According to lab measurements, PCl5 (298 K) has a heat capacity of 142.52 J/(mol K).
According to lab measurements, ZrB2 (P6/mmm, C32, 298 K) has a heat capacity of 48.2 J/(mol K).
According to lab measurements, U0.8Pu0.2O2 (Fm-3m, fluorite, 298 K) has a heat capacity of 65.09 J/(mol K).
In the laboratory, MgCl2 (298 K) shows a heat capacity of 71.03 J/(mol K).
In the laboratory, Co (273 K) shows a heat capacity of 25.17 J/(mol K).
In the laboratory, AgI (298 K) shows a heat capacity of 56.82 J/(mol K).
According to lab measurements, Os (P63/mmc, hcp, 273 K) has a heat capacity of 24.68 J/(mol K).
According to lab measurements, Al2O3 (sapphire, 297.6 K) has a heat capacity of 76 J/(mol K).
In the laboratory, Mg3Al2Si3O12 (Ia-3d, pyrope (garnet)) shows a heat capacity of 328 J/(mol K).
According to lab measurements, B (amorphous, 300 K) has a heat capacity of 12.054 J/(mol K).
According to lab measurements, Fe (historical 1819 data) has a heat capacity of 25.7 J/(mol K).
In the laboratory, Mg(OH)2 (brucite, 292 to 323 K) shows a heat capacity of 76 J/(mol K).
According to lab measurements, Sb (273 K) has a heat capacity of 25.2 J/(mol K).
According to lab measurements, GaAs (cubic, 300 K) has a heat capacity of 47.2 J/(mol K).
In the laboratory, Cr5Si3 (298.15 K) shows a heat capacity of 184.5 J/(mol K).
According to lab measurements, NH4H2PO4 (I-42d) has a heat capacity of 145 J/(mol K).
According to lab measurements, Tc (298 K) has a heat capacity of 24.27 J/(mol K).
In the laboratory, AgCl (300 K) shows a heat capacity of 51.6 J/(mol K).
According to lab measurements, Cr2FeO4 (298 K) has a heat capacity of 133.6 J/(mol K).
According to lab measurements, GaN (P63mc, wurtzite, 300 K) has a heat capacity of 35.3 J/(mol K).
In the laboratory, ZnO (298 K) shows a heat capacity of 38.49 J/(mol K).
According to lab measurements, V (Im-3m, A2) has a heat capacity of 24.7 J/(mol K).
In the laboratory, Nb (polycrystal, bcc, 99.97 wt% pure, recrystallized) shows a heat capacity of 24.9 J/(mol K).
According to lab measurements, SiC (ceramic, alpha, hot-pressed, 298 K) has a heat capacity of 26 J/(mol K).
In the laboratory, MnSiO3 (294.8 K) shows a heat capacity of 85.9 J/(mol K).
In the laboratory, NH4HF2 (solid, 298 K) shows a heat capacity of 107 J/(mol K).
According to lab measurements, BN (F-43m, zincblende) has a heat capacity of 16 J/(mol K).
In the laboratory, Cu2GeSe3 (300 K) shows a heat capacity of 148 J/(mol K).
According to lab measurements, CuSO4 (298 K) has a heat capacity of 102 J/(mol K).
In the laboratory, Ag (298 K) shows a heat capacity of 25.351 J/(mol K).
In the laboratory, MnCO3 (298 K) shows a heat capacity of 82 J/(mol K).
In the laboratory, MgCO3 (R-3c, magnesite, 298 K) shows a heat capacity of 76.1 J/(mol K).